Values from experiment

Measurements on FeF3 (at 589 nm, in the basal plane) yield a refractive index of 1.5.
Measurements on SiO2 (P41212, at 589 nm, keatite, mean over directions) yield a refractive index of 1.5.
By experiment, one obtains for LiNbO3 (at 550 nm, along c, 300 K) a refractive index of 2.2.
Measurements on RbGaOCO3(H2O) (at 589 nm, least principal value) yield a refractive index of 1.6.